| Material | Band gap (eV) |
|---|---|
| Tl2SnS3 | 1.44 |
| Li2MgSnSe4 | 2.62 |